Researchers measured Ba7CuFe6F34 (site 2 (4i), for Fe, 4.2 K) and found that its hyperfine field is 405 kOe.
Researchers measured Mn1.5Sn (for Sn, 77 K) and found that its hyperfine field is 200 kOe.
Researchers measured Rh2MnSn (Fm-3m, L2_1 Heusler, Sn site, near 0 K, for Sn, 0 K) and found that its hyperfine field is 21 kOe.
When Co2TiSn (Fm-3m, L21, Sn site, positive sign, for Sn, 77 K) is measured, the hyperfine field is 76 kOe.
Researchers measured Mn0.487Zn0.699Fe1.814O4 (powder, franklinite (spinel), average, B site, no applied field, natural sample, for Fe, 77 K) and found that its hyperfine field is 497 kOe.
When Fe (57Co impurity in host, for Co, 4.5 K) is measured, the hyperfine field is 300 kOe.
Researchers measured TbMn2 (Fd-3m, C15, for Mn, 1.4 K) and found that its hyperfine field is 104 kOe.
Researchers measured Co (hcp, for Co) and found that its hyperfine field is 228 kOe.
When Gd6Mn23 (for Gd, 4.2 K) is measured, the hyperfine field is 210 kOe.
When La0.8Sr0.2Mn0.8Fe0.2O3 (powder, Fe3+ sextet, 30% abundance, for Fe, 15 K) is measured, the hyperfine field is 469 kOe.
When FeOOH (δ, second of two fields, for Fe, 80 K) is measured, the hyperfine field is 525 kOe.
Researchers measured Ho (P63/mmc, polycrystal, hcp, dilute 111Cd impurity, high-field site, for Cd, 4.2 K) and found that its hyperfine field is 159 kOe.
When Fe4C (Fe4N type, cube-corner Fe site; ordered regions in aged martensite, for Fe, 80 K) is measured, the hyperfine field is 386 kOe.
Researchers measured FeF3 (Fd-3m, pyrochlore, for Fe) and found that its hyperfine field is 523 kOe.
When Fe2Zr (Fd-3m, C15, site with 70.3 deg between hyperfine field and [111], for Fe, 298 K) is measured, the hyperfine field is 200 kOe.
Researchers measured V2O3 (for V) and found that its hyperfine field is 168 kOe.
Researchers measured NaFeF4 (powder, for Fe, 4.2 K) and found that its hyperfine field is 562 kOe.
Researchers measured Fe89Zr11 (amorphous, average of field distribution, melt-spun, zero applied field, for Fe, 220 K) and found that its hyperfine field is 101 kOe.
Researchers measured Fe2.5Mn0.5Si (B site, second of two resolved fields, for Fe, 77 K) and found that its hyperfine field is 275 kOe.
When Fe3O4 (magnetite, stoichiometric, sextet of 59.8% area, for Fe, 298 K) is measured, the hyperfine field is 461 kOe.
When NiO (at 61Ni, for Ni, 80 K) is measured, the hyperfine field is 96 kOe.
Researchers measured Fe (Cu-65 impurity in Fe host, for Cu, 273 K) and found that its hyperfine field is 212.7 kOe.
When MnSb (for Sb) is measured, the hyperfine field is 353 kOe.
When NpNi2 (for Np, 4.2 K) is measured, the hyperfine field is 2350 kOe.